Values from experiment

Eu2SnS5 (orthorhombic) by measurement -> density 5.15 g/cm³
CsInSnSe4 (cubic) by measurement -> density 4.755 g/cm³
B10H14 (solid, 298 K) by measurement -> density 0.948 g/cm³
Pb (rolled, 293 K) by measurement -> density 11.36 g/cm³
As (amorphous, β) by measurement -> density 4.7 g/cm³
Gd2Si2O7 (Pna21) by measurement -> density 5.46 g/cm³
Ba0.9La0.125TiO3.0875 (powder, perovskite, La-doped, cation-deficient) by measurement -> density 6.02 g/cm³
BaCuSi4O10 (P4/ncc, effenbergerite, measured specific gravity, natural mineral) by measurement -> density 3.57 g/cm³